Researchers measured Si (238 K) and found that its linear thermal expansion coefficient is 2 10⁻⁶/K.
Researchers measured Sm0.4Sr0.6Co0.8Fe0.2O3 (perovskite, 373 to 973 K) and found that its linear thermal expansion coefficient is 19 10⁻⁶/K.
When Ni (standard conditions) is measured, the linear thermal expansion coefficient is 14 10⁻⁶/K.
Researchers measured TiC (ceramic, cubic, approximate) and found that its linear thermal expansion coefficient is 7.2 10⁻⁶/K.
Researchers measured PbS (film, nanostructured film, approximate, on cooling, 293 to 423 K) and found that its linear thermal expansion coefficient is 40 10⁻⁶/K.
Researchers measured Be (298 to 473 K) and found that its linear thermal expansion coefficient is 13 10⁻⁶/K.
When Al2O3 (sapphire, along c) is measured, the linear thermal expansion coefficient is 8 10⁻⁶/K.
When MoSi2 (mean value up to 1255 K) is measured, the linear thermal expansion coefficient is 8.8 10⁻⁶/K.
Researchers measured Zn (along c, 20 K) and found that its linear thermal expansion coefficient is 13 10⁻⁶/K.
Researchers measured WC and found that its linear thermal expansion coefficient is 3.9 10⁻⁶/K.
When MgF2 (polycrystal) is measured, the linear thermal expansion coefficient is 10 10⁻⁶/K.
When ZrO2 (monoclinic, approximate) is measured, the linear thermal expansion coefficient is 7 10⁻⁶/K.